- Nb3Ge: electron–phonon coupling constant (experimental) 1.7
- Au (film, from relaxation rate using literature mean-square phonon frequency, 298 K): electron–phonon coupling constant (experimental) 0.13
- TaS2 (P63/mmc, 2H): electron–phonon coupling constant (experimental) 0.41
- V3Ga0.9Sn0.1 (A15): electron–phonon coupling constant (experimental) 0.73
- La0.65Al0.35 (amorphous, mu* = 0.13, Debye temperature estimated, melt-spun, McMillan): electron–phonon coupling constant (experimental) 0.62
- In0.8Sb0.2 (amorphous): electron–phonon coupling constant (experimental) 1.7
- Nb3Al (Pm-3n, A15, McMillan): electron–phonon coupling constant (experimental) 1.6
- Nb0.85Mo0.15 (bcc, from measured Tc with mu* = 0.13, McMillan): electron–phonon coupling constant (experimental) 0.7
- NbN: electron–phonon coupling constant (experimental) 0.9
- AuGa2 (Fm-3m, fluorite, from measured Tc, assuming mu* = 0.1, McMillan): electron–phonon coupling constant (experimental) 0.442
- Al (from Tc and Debye temperature, mu* = 0.1, McMillan): electron–phonon coupling constant (experimental) 0.38
- Nb3Ge (amorphous): electron–phonon coupling constant (experimental) 0.6
- Mg (film, tunnelling): electron–phonon coupling constant (experimental) 0.29
- ZrV2 (McMillan): electron–phonon coupling constant (experimental) 0.88
- V3Si (Pm-3n, A15): electron–phonon coupling constant (experimental) 0.86
- Tl (from measured Tc with mu* = 0.13, McMillan): electron–phonon coupling constant (experimental) 0.71
- NbSe2 (2H, from Fermi velocity renormalisation, typical of most Fermi crossings, CDW state, 10 K): electron–phonon coupling constant (experimental) 0.85
- Mo0.8Re0.2 (Im-3m, bcc, McMillan): electron–phonon coupling constant (experimental) 0.68
- In0.67Tl0.33 (tunnelling): electron–phonon coupling constant (experimental) 0.9
- V (from Tc and Debye temperature with mu* = 0.13, McMillan): electron–phonon coupling constant (experimental) 0.6
- K (empirical, from tunnelling, Tc and specific heat): electron–phonon coupling constant (experimental) 0.13
- ThPt4Ge12 (polycrystal, filled skutterudite, McMillan): electron–phonon coupling constant (experimental) 0.66
- Ga (empirical, from tunnelling, Tc and specific heat): electron–phonon coupling constant (experimental) 0.4
- In0.27Tl0.73 (Im-3m, bcc, tunnelling): electron–phonon coupling constant (experimental) 1.092